Task: give the experimental result for Fe0.10TaSe2 (2H, for Fe, along c).
Answer: effective paramagnetic moment 7.8 μB

Task: give the experimental result for K5V3F14 (fit over 190-500 K, for V).
Answer: effective paramagnetic moment 2.93 μB